Reported measurements

Experiments find that ZnTe (F-43m, at 633 nm, zincblende, r41, unclamped) has a Pockels coefficient of 4.04 pm/V.
Experiment gives LiTaO3 (at 633 nm, effective rc = r33 - (no/ne)^3 r13, unclamped) a Pockels coefficient of 22 pm/V.
Experiment gives KH2PO4 (at 633 nm, r63, unclamped) a Pockels coefficient of -10.3 pm/V.
Experiment gives BaTiO3 (at 546 nm, tetragonal 4mm, r13, 303 K) a Pockels coefficient of 8 pm/V.
Experiment gives RbTiOAsO4 (at 632.8 nm, r13, unclamped, 298 K) a Pockels coefficient of 10.8 pm/V.
Experiment gives KH2PO4 (at 550 nm, r63, unclamped (DC voltage)) a Pockels coefficient of 10.6 pm/V.
Experiment gives GaAs (at 10600 nm, r41, 298 K) a Pockels coefficient of 1.6 pm/V.
Experiments find that LiTaO3 (at 632.8 nm, 3m, r33, unclamped, congruent Li/Ta=0.946) has a Pockels coefficient of 30 pm/V.
Experiment gives Sr0.75Ba0.25Nb2O6 (at 633 nm, tungsten bronze, effective rc = r33-(no/ne)^3 r13, unclamped) a Pockels coefficient of 1400 pm/V.
Experiments find that KNbO3 (at 633 nm, orthorhombic, r42, unclamped) has a Pockels coefficient of 380 pm/V.
Experiments find that GaAs (r41, low-frequency limit, derived from Raman data) has a Pockels coefficient of 1.5 pm/V.
Experiments find that KH2PO4 (r63, clamped, magnitude only) has a Pockels coefficient of 8.8 pm/V.
Experiment gives ZnSe (at 10600 nm, zincblende, r41, unclamped) a Pockels coefficient of 2.2 pm/V.
Experiment gives Ba0.25Sr0.75Nb2O6 (r13, absolute value, 298 K) a Pockels coefficient of 66 pm/V.
Experiment gives BaTiO3 (ferroelectric perovskite, 4mm, r51 = r42, clamped) a Pockels coefficient of 820 pm/V.
Experiments find that La3Ga5SiO14 (langasite, r41) has a Pockels coefficient of 1.8 pm/V.